Measured properties

Experiments find that NH4H2PO4 (tetragonal) has a piezoelectric coefficient d14 of 1.8 pC/N. Experiments find that NaClO3 (cubic) has a piezoelectric coefficient d14 of 1.7 pC/N. Experiments find that La3Ga5SiO14 (langasite) has a piezoelectric coefficient d14 of -6.01 pC/N. Experiments find that MgSO4(H2O)7 (epsomite, 298 K) has a piezoelectric coefficient d14 of -2.07 pC/N.